{"formula": "Cu (commercial-purity T2 copper)", "source": "experimental", "heat capacity [J/(mol K)]": 24.5}
{"formula": "SrCl2 (298 K)", "source": "experimental", "heat capacity [J/(mol K)]": 76}